{"formula": "Y2Fe14B", "source": "measured", "Curie temperature [°C]": 290}
{"formula": "Fe2O3 (maghemite (γ), lacunar inverse spinel)", "source": "measured", "Curie temperature [°C]": 590}
{"formula": "Ni (99.98% pure)", "source": "measured", "Curie temperature [°C]": 353}
{"formula": "Sm2Fe17N2.9", "source": "measured", "Curie temperature [°C]": 473}
{"formula": "Fe7S8 (monoclinic pyrrhotite, approximate)", "source": "measured", "Curie temperature [°C]": 325}
{"formula": "Cu0.1Fe2.9O4 (spinel)", "source": "measured", "Curie temperature [°C]": 570}
{"formula": "MnAs (P63/mmc, NiAs type, structural transition to paramagnetic MnP-type phase)", "source": "measured", "Curie temperature [°C]": 45}
{"formula": "Mg1.3Fe1.4Ti0.3O4 (Fd-3m, polycrystal, spinel, slowly cooled from 1200 C)", "source": "measured", "Curie temperature [°C]": 134}
{"formula": "Fe83B17 (amorphous, approximate)", "source": "measured", "Curie temperature [°C]": 320}
{"formula": "CuFe2O4 (Fd-3m, spinel)", "source": "measured", "Curie temperature [°C]": 455}
{"formula": "Ni0.964Co0.036Mn0.02Fe1.9O4 (polycrystal)", "source": "measured", "Curie temperature [°C]": 585}
{"formula": "Co66.8Fe4.5Ni1.5Nb2.2Si10B15 (amorphous)", "source": "measured", "Curie temperature [°C]": 420}
{"formula": "Fe81Co9Zr10 (amorphous)", "source": "measured", "Curie temperature [°C]": 197}
{"formula": "Ni0.9976Fe0.0024 (polycrystal)", "source": "measured", "Curie temperature [°C]": 355}
{"formula": "PtFe (film, ordered, epitaxial (001) film, extrapolated from Curie-Weiss fit)", "source": "measured", "Curie temperature [°C]": 430}
{"formula": "BaMn2Fe16O27 (W-type hexaferrite)", "source": "measured", "Curie temperature [°C]": 415}
{"formula": "Fe (Im-3m, α)", "source": "measured", "Curie temperature [°C]": 776}
{"formula": "Y3Fe5O12 (Ia-3d, garnet)", "source": "measured", "Curie temperature [°C]": 285}
{"formula": "Fe (Im-3m, bcc (ferrite, α), ferrite, up to 0.02% C in solution)", "source": "measured", "Curie temperature [°C]": 770}
{"formula": "Cu0.28Mn0.69Fe2.03O4 (ceramic, quenched to room temperature after sintering)", "source": "measured", "Curie temperature [°C]": 338}
{"formula": "Mn0.35Cu0.15Al0.50 (Pm-3m, kappa phase (CsCl type))", "source": "measured", "Curie temperature [°C]": 82}
{"formula": "Ni0.087Pd0.913", "source": "measured", "Curie temperature [°C]": -116}
{"formula": "Co (above the hexagonal phase's transformation at 480 C)", "source": "measured", "Curie temperature [°C]": 1120}
{"formula": "Li0.35Zn0.2Ni0.1Fe2.35O4 (ceramic, spinel)", "source": "measured", "Curie temperature [°C]": 563}
{"formula": "Fe (pure iron, approximate)", "source": "measured", "Curie temperature [°C]": 770}
{"formula": "Fe3Zr (Fm-3m, Mn23Th6 type)", "source": "measured", "Curie temperature [°C]": 275}
{"formula": "Mg0.9Mn0.1Fe2O4", "source": "measured", "Curie temperature [°C]": 290}
{"formula": "Fe73.7Si16.6Al9.7 (Sendust, nominal composition from wt%)", "source": "measured", "Curie temperature [°C]": 500}
{"formula": "Fe78B13Si9 (amorphous)", "source": "measured", "Curie temperature [°C]": 415}
{"formula": "Fe2B (I4/mcm, CuAl2 type)", "source": "measured", "Curie temperature [°C]": 739}
{"formula": "NiFe1.75Al0.25O4", "source": "measured", "Curie temperature [°C]": 506}
{"formula": "Co", "source": "measured", "Curie temperature [°C]": 1140}